Reported measurements

| compound | Curie temperature [K], measured |
|---|---|
| RhMn0.55Sb0.45 (P4/mmm, L1_0) | 330 |
| Fe3GeTe2 (monolayer, 2D limit) | 130 |
| Fe0.9715Co0.0285 | 1079 |
| Fe2P | 215 |
| Fe0.8Co0.2 | 1223 |
| Li0.5Fe1.32Ga1.18O4 | 301 |
| Fe2B (tetragonal) | 1000 |
| NiFe3N (cubic) | 762 |
| Gd4Bi3 | 340 |
| MnNb3S6 | 48 |
| MgFe2O4 (ceramic, spinel, combustion-synthesised, sintered at 900 C) | 610 |
| NaFeO2 (β) | 723 |
| FeNi (disordered alloy) | 770 |
| LaMnO3.1 (Pnma, orthorhombic) | 150 |
| YCo5 (P6/mmm, CaCu5 type) | 987 |
| Er0.8Pr0.2 (polycrystal) | 33.5 |
| YFe6Co4Si2 (I4/mmm, ThMn12 type) | 790 |
| Zr0.6Nb0.4Fe2 | 230 |
| TbCo3B2 | 31 |
| PbFe12O19 (hexaferrite) | 725 |
| MnB | 582 |
| NdGa | 44 |
| Er (P63/mmc, hexagonal close-packed) | 19 |
| Co0.7Ni0.3Fe2O4 | 831 |